Experimental results

Researchers measured Ni0.5Zn0.5Fe2O4 (ceramic, fine-grained, 0.11 micron, density about 5.3 g/cm3) and found that its saturation magnetisation is 0.498 T.
When Mn0.49Zn0.51Fe2O4 (ceramic, saturation flux density) is measured, the saturation magnetisation is 0.33 T.
Researchers measured Fe (alpha) and found that its saturation magnetisation is 2.155 T.
When Fe0.942Si0.058 (3 wt% Si) is measured, the saturation magnetisation is 2.03 T.
Researchers measured Y2Co14B (293 K) and found that its saturation magnetisation is 1 T.
Researchers measured Fe4N (film, γ', polycrystalline, 91 nm thick, 300 K) and found that its saturation magnetisation is 1.33 T.
Researchers measured La0.7Sr0.3MnO3 (rhombohedral perovskite, low-temperature value) and found that its saturation magnetisation is 0.704 T.
When Co (P63/mmc, hcp, 0 K) is measured, the saturation magnetisation is 1.817 T.
Researchers measured Fe82.1Ga17.9 (water-quenched, 298 K) and found that its saturation magnetisation is 1.63 T.
Researchers measured BaNiFe17O27 (W-type hexagonal ferrite, 293 K) and found that its saturation magnetisation is 0.343 T.
When Ni0.799Fe0.170Mo0.031 (79% Ni, 5% Mo, hydrogen annealed sheet) is measured, the saturation magnetisation is 0.79 T.
Researchers measured NiFe2O4 (298 K) and found that its saturation magnetisation is 0.3 T.
When Fe0.71Al0.29 (polycrystal, saturation induction Bs, slowly cooled from 750 C, 298 K) is measured, the saturation magnetisation is 0.763 T.
When Ni80Fe16Mo4 (crystalline alloy) is measured, the saturation magnetisation is 0.779 T.
When Fe4N (film, γ', 5 nm polycrystalline film on Si(100), 300 K) is measured, the saturation magnetisation is 1.04 T.
When NiFe2O4 (298 K) is measured, the saturation magnetisation is 0.339 T.
When Gd3Fe5O12 (probably low temperature) is measured, the saturation magnetisation is 0.73 T.
Researchers measured Gd (0 K) and found that its saturation magnetisation is 2.639 T.
When PrFeO3 (weak ferromagnetism of canted antiferromagnet) is measured, the saturation magnetisation is 0.0071 T.
Researchers measured Fe56Co7Ni7Zr2Nb8B20 (amorphous, saturation induction) and found that its saturation magnetisation is 0.71 T.
Researchers measured MnBi (extrapolated to 0 K, 0 K) and found that its saturation magnetisation is 0.848 T.
Researchers measured FeCo (nominal 50% Fe, 50% Co alloy (Permendur)) and found that its saturation magnetisation is 2.45 T.
Researchers measured BaFe12O19 (P63/mmc, film, M-type hexaferrite, epitaxial film by alternating-target laser ablation, annealed at 1050 C) and found that its saturation magnetisation is 0.46 T.
Researchers measured (Fe0.06Co0.94)72.5Si12.5B15 (amorphous, as-quenched wire) and found that its saturation magnetisation is 0.8 T.